Reported measurements

## NaSH (rock-salt type (radical centres), high-temperature phase, above 90 C)
Experimental results
unit cell: a = 6.05 Å

## ZrSi2 (C49)
Experimental results
unit cell: a = 3.72 Å, b = 14.76 Å, c = 3.67 Å

## (Mn0.37Fe0.63)2O3 (Ia-3, cubic bixbyite, 296 K)
Experimental results
unit cell: a = 9.413 Å

## RbCe0.84Bi4.16S8
Experimental results
unit cell: a = 16.747 Å, b = 4.053 Å, c = 21.753 Å

## Tm2Ru2O7 (Fd-3m, pyrochlore)
Experimental results
unit cell: a = 10.096 Å

## Co64V15Si16Al5 (I4/mmm, powder, D0_22, 298 K)
Experimental results
unit cell: a = 3.739 Å, c = 6.472 Å

## Zn(CN)2 (cubic)
Experimental results
unit cell: a = 5.902 Å

## MnO (Fm-3m, NaCl type, 298 K)
Experimental results
unit cell: a = 4.44 Å